Measured properties

compound	thermal conductivity (experimental) [W/(m K)]
KBr (from smoothed fit to data, 241 K)	5.501
Ni (0.1% impurities, 473 K)	72.7
Pb3Bi2S6 (lattice part, n-type, 800 K)	0.6
Gd (along a, 298 K)	10.3
Ge (Fd-3m, 1000 K)	17.4
Tl (300 K)	41
U (γ, 1073 K)	42.3
TiO2 (rutile, in the basal plane, 5 K)	265
In (373 K)	76
AlN	341
VB2 (1300 K)	42.05
CaCO3 (calcite, in the basal plane, 673 K)	2.06